Measured properties

- Sr0.61Ba0.39Nb2O6 (r33, unclamped): Pockels coefficient (measured) 420 pm/V
- CdS (at 3390 nm, r51): Pockels coefficient (measured) 2 pm/V
- CdSe (P63mc, at 3390 nm, wurtzite, r13, clamped): Pockels coefficient (measured) 1.8 pm/V
- CdS (P63mc, at 630 nm, wurtzite, r33, clamped, magnitude, sign opposite to r13): Pockels coefficient (measured) 2.4 pm/V
- LiNbO3 (at 780 nm, r13, congruent, as-grown, 298 K): Pockels coefficient (measured) 11 pm/V
- CdS (at 630 nm, hexagonal, class 6mm, r33): Pockels coefficient (measured) 2.4 pm/V
- RbH2PO4 (tetragonal, point group -42m, r63, unclamped): Pockels coefficient (measured) 15.5 pm/V
- K3Li2Nb5O15 (at 633 nm, r51, unclamped, nominal composition): Pockels coefficient (measured) 80 pm/V